In the laboratory, NaCl (approximate) shows a Schottky defect formation energy of 2.3 eV.
According to lab measurements, CsCl has a Schottky defect formation energy of 1.9 eV.
According to lab measurements, KF has a Schottky defect formation energy of 2.6 eV.
In the laboratory, CsBr shows a Schottky defect formation energy of 1.8 eV.